Task: give the experimental result for Si (derived from measured elastic constants, along [100]).
Answer: Young's modulus 129.5 GPa

Task: give the experimental result for Al2O3 (ceramic, 99.5% Al2O3 ceramic).
Answer: Young's modulus 359 GPa

Task: give the experimental result for W (bcc).
Answer: Young's modulus 407.1 GPa

Q: What Young's modulus has been measured for CaF2?
A: 110 GPa.

Task: give the experimental result for Au (along [100]).
Answer: Young's modulus 41 GPa

Q: What Young's modulus has been measured for TiC (Fm-3m, NaCl type)?
A: 470 GPa.

Q: What Young's modulus has been measured for Gd (P63/mmc, hcp)?
A: 56.29 GPa.

Q: What Young's modulus has been measured for C (Fd-3m, film, diamond, conventional microcrystalline film)?
A: 1040 GPa.

Q: What Young's modulus has been measured for MoSi2 (I4/mmm, tetragonal, sample density 5.991 g/cm3, about 96% dense)?
A: 383.9 GPa.

Q: What Young's modulus has been measured for (ZrO2)0.97(Y2O3)0.03 (ceramic, 298 K)?
A: 200 GPa.

Q: What Young's modulus has been measured for BN (ceramic, parallel to pressing direction, 2.08 g/cm3, contains 6% B2O3, 298 K)?
A: 65 GPa.

Task: give the experimental result for Fe3Al (DO3).
Answer: Young's modulus 141 GPa

Task: give the experimental result for Co (hexagonal).
Answer: Young's modulus 207 GPa

Task: give the experimental result for Al2O3 (R-3c, polycrystal, corundum, average modulus, 298 K).
Answer: Young's modulus 365 GPa

Q: What Young's modulus has been measured for Al2O3 (5% porosity)?
A: 380 GPa.

Task: give the experimental result for HfC0.967 (ceramic, hot-pressed, 3% porosity, adjusted to zero porosity, 298 K).
Answer: Young's modulus 462 GPa

Q: What Young's modulus has been measured for Bi (R-3m, α-As type)?
A: 34 GPa.

Q: What Young's modulus has been measured for Zn (along c)?
A: 34.5 GPa.

Q: What Young's modulus has been measured for Ti (hexagonal, approximate value, in the basal plane)?
A: 99 GPa.

Q: What Young's modulus has been measured for Ni (polycrystal, constant magnetic field H)?
A: 200 GPa.

Q: What Young's modulus has been measured for Sc?
A: 79.3 GPa.

Q: What Young's modulus has been measured for Si (film, undoped polycrystalline film)?
A: 167 GPa.

Q: What Young's modulus has been measured for Ce0.9Fe3.5Co0.5Sb12 (polycrystal, skutterudite, CGSR powder)?
A: 131.2 GPa.

Task: give the experimental result for Ni (film, electroplated microspecimen).
Answer: Young's modulus 194 GPa